Experimental results

Zr (β, cubic) was studied experimentally, and its melting point equals 1855 °C.

As measured, CsCdBr3 is found to have a melting point of 425 °C.

Ar (fcc) was studied experimentally, and its melting point equals -189.38 °C.

As measured, HgBrI is found to have a melting point of 229 °C.

CaMgSi2O6 (diopside, synthetic) was studied experimentally, and its melting point equals 1391 °C.

As measured, MnO (Fm-3m, rock-salt) is found to have a melting point of 1780 °C.

InP (congruent melting point) was studied experimentally, and its melting point equals 1062 °C.

HfN was studied experimentally, and its melting point equals 3307 °C.

Tl2CrO4 (monoclinic, approximate) was studied experimentally, and its melting point equals 633 °C.

CaHCl (P4/nmm, PbFCl type) was studied experimentally, and its melting point equals 700 °C.

As measured, WO2 is found to have a melting point of 1570 °C.

ScF3 was studied experimentally, and its melting point equals 1553 °C.